Values from experiment

| compound | monoclinic angle β [°], measured |
|---|---|
| K2LiBO3 | 102.57 |
| Ba2CuO2I | 91.29 |
| P4O6 (monoclinic) | 106.1 |
| Nb2O5 (N, 298 K) | 120.8 |
| CuPb6Te4O18(OH)2 (housleyite, monoclinic) | 95.547 |
| NaN2H3BH3 (298 K) | 93.814 |
| Bi6Zn2Nb4O21 (β, monoclinic zirconolite) | 101.32 |
| KAl2(AlSi3)O10(OH)2 (muscovite 2M1) | 95.735 |
| Rb0.33MoO3 (monoclinic red bronze) | 93.8 |
| Hg(SCN)2 | 95.48 |
| Ba3In2P4 (monoclinic) | 90.27 |
| BaFe2Si2O7 (andremeyerite) | 118.23 |
| Pu (β, body-centred monoclinic, 463 K) | 92.13 |
| N2H5N3 | 114 |
| Ca2Fe3(PO4)3O2(H2O)3 (mitridatite) | 95.92 |
| S (gamma, monoclinic) | 124.98 |